Measured properties

Mn3Ir (Pm-3m, Cu3Au type, triangular) by measurement -> magnetic order antiferromagnetic
Fe (film, epitaxial (001) layers buried in ZnSe, 298 K) by measurement -> magnetic order ferromagnetic
GdH0.35 (hydrogen solid solution in Gd) by measurement -> magnetic order ferromagnetic
RuSr2GdCu2O8 (G-type, Ru sublattice) by measurement -> magnetic order antiferromagnetic
Sr0.9Ce0.1MnO3 (tetragonal perovskite, C-type) by measurement -> magnetic order antiferromagnetic
HoPt2 by measurement -> magnetic order ferromagnetic
Mn0.985CoGe1.015 (polycrystal, below the martensitic transition, nominal composition) by measurement -> magnetic order ferromagnetic
CeRhIn5 by measurement -> magnetic order antiferromagnetic